composition	refractive index (experimental)
SmCl3(H2O)6 (at 589.3 nm, monoclinic, middle principal value)	1.578
KI (at 508.5 nm, 296 K)	1.6792
C (Fd-3m, at 440 nm, diamond)	2.465
LiNbO3 (at 632.8 nm, along c, 298 K)	2.203
PbO (at 671 nm, massicot, middle principal value)	2.61
MgO (at 4300 nm, periclase)	1.66
LiTaO3 (at 700 nm)	2.1652
In0.44Sn0.03O0.53 (amorphous, film, at 500 nm, indium tin oxide, 200 nm thick, grown at room temperature in 10 mtorr oxygen)	2